Experimental results

Na3AlF6 (298 K) by measurement -> density 3 g/cm³
Mg(NO3)2(H2O)6 by measurement -> density 1.6 g/cm³
Mg0.86Fe0.14SiO3 (enstatite (orthopyroxene), natural crystal) by measurement -> density 3.3 g/cm³
Na2CO3 (specific gravity) by measurement -> density 2.5 g/cm³